La0.67Ca0.33CoO3 (ceramic, cubic perovskite, pseudocubic cell, slight rhombohedral distortion, oxygen content nominal) | experimental | unit cell a = 3.81 Å
Ca10(PO4)6F2 (powder, apatite) | experimental | unit cell a = 9.401 Å, c = 6.895 Å
K8Al8Si40O96(H2O)24 (mordenite) | experimental | unit cell a = 18.167 Å, b = 20.611 Å, c = 7.529 Å
SrVO3 (Pm-3m, cubic perovskite) | experimental | unit cell a = 3.84 Å
B (R-3m, β-rhombohedral, hexagonal axes) | experimental | unit cell a = 10.96 Å
Ba7.65Ga14.51Si31.84 (Pm-3n, polycrystal, type-I clathrate, 298 K) | experimental | unit cell a = 10.545 Å
Pr5Fe2B6H9.3 (R-3m, 298 K) | experimental | unit cell a = 5.447 Å, c = 25.32 Å
ZnMnGeO4 (olivine) | experimental | unit cell a = 5.03 Å, b = 10.76 Å, c = 6.3 Å
Nb2Al | experimental | unit cell a = 9.945 Å, c = 5.174 Å
ZrGeTe (tetragonal) | experimental | unit cell c = 8.599 Å
PbO2 (P42/mnm, β, rutile) | experimental | unit cell a = 4.91 Å, c = 3.385 Å
Mn2O3 (γ, tetragonal defect spinel) | experimental | unit cell a = 8.15 Å
TmBa2Cu3O7 (nominal O7) | experimental | unit cell a = 3.829 Å
SiO2 (P41212, α-cristobalite, 473 K) | experimental | unit cell a = 4.988 Å, c = 6.97 Å
NaSH (rock-salt type (radical centres), high-temperature phase, above 90 C) | experimental | unit cell a = 6.05 Å
Tl2CaBa2Cu2O8 (Tl-2122, tetragonal, nominal oxygen content, not determined) | experimental | unit cell c = 29.3 Å